{"formula": "Pb0.5Fe3(SO4)2(OH)6 (plumbojarosite, trigonal, calculated from X-ray cell)", "source": "experimental", "density [g/cm³]": 3.6}